Laboratory data

compound & method & band gap [eV] \\
\hline
InAs (approximate, 298 K) & experiment & 0.35 \\
GaN (F-43m, zincblende, direct, extrapolated to 0 K, 0 K) & experiment & 3.2 \\
Cu2O (direct) & experiment & 2.2 \\
GaSb (direct, 0 K) & experiment & 0.82 \\
BiOI (P4/nmm, matlockite (PbFCl type), approximate) & experiment & 1.8 \\
MnSi1.7 (300 K) & experiment & 0.66 \\
InN (P63mc, film, 6e+18 carriers per cm³, wurtzite, n-type, carrier-renormalized gap, Burstein-Moss shift removed by line-shape analysis, spectroscopic ellipsometry, 298 K) & experiment & 0.59 \\
CuGaSe0.75Te1.25 (I-42d, chalcopyrite) & experiment & 1.44 \\
SiC (P63mc, 6H, indirect, 300 K) & experiment & 3.05 \\
SnSe (approximate) & experiment & 1.0 \\
InP (sphalerite) & experiment & 1.3 \\
SiC (R3m, 24R, exciton energy gap, 8 K) & experiment & 2.73 \\
CuBr (F-43m, zincblende) & experiment & 3.1 \\
AlSb (indirect, 0 K) & experiment & 1.7 \\
ZrO2 & experiment & 5.68 \\
Mg0.3Zn0.7O (P63mc, film, wurtzite) & experiment & 4.0 \\
GaP (indirect, optical absorption, 900 K) & experiment & 1.98 \\
OsSi2 (orthorhombic) & experiment & 1.4 \\
SiC (R3m, 15R, indirect, 0 K) & experiment & 3.02 \\
Bi2O2NCN (I4/mmm, tetragonal, anti-ThCr2Si2 type, indirect) & experiment & 1.8 \\
SnTe (Fm-3m, NaCl type, p-type, 300 K) & experiment & 0.18 \\
Fe2TiO5 & experiment & 2.3 \\
AgBiI4 (film, cubic) & experiment & 1.86 \\
In2S3 (β, indirect) & experiment & 2.1 \\
K2PbBrGa7S12 (orthorhombic) & experiment & 2.49 \\
InSb (F-43m, zincblende, 77 K) & experiment & 0.23 \\
InTlSnS4 (hexagonal) & experiment & 1.8 \\
AlAs (F-43m, zincblende, indirect, X minimum, 300 K) & experiment & 2.16 \\
Ag2O (300 K) & experiment & 1.2 \\
Sb2S3 (film, evaporated photoconductive target layers) & experiment & 1.77 \\
AlSb (cubic, indirect, 4.2 K) & experiment & 1.7 \\
Li2Ga2GeS6 & experiment & 3.65 \\